formula & method & Curie temperature [K] \\
\hline
DyFe11Ti (I4/mmm, ThMn12 type) & experiment & 534 \\
La0.67Ca0.33MnO3 & experiment & 267 \\
CrTe2 (1T, CVD-grown flake about 130 nm thick) & experiment & 187 \\
La0.5Ca0.5MnO3 (charge-orders and turns antiferromagnetic at 135 K) & experiment & 225 \\
TiBe1.5Cu0.5 & experiment & 21 \\
Fe (monolayer, one monolayer on W(110), Ag covered) & experiment & 296 \\
Ni85Co15 (fcc) & experiment & 803 \\
PrCo4B (P6/mmm) & experiment & 459 \\
CoCr2O4 (spinel, ferrimagnetic ordering) & experiment & 93 \\
Ni & experiment & 637 \\
Fe85Zr10B5 (amorphous) & experiment & 300 \\
Er0.187Ho0.813Rh4B4 (step in attenuation at magnetic ordering, reentrant superconductor) & experiment & 4.95 \\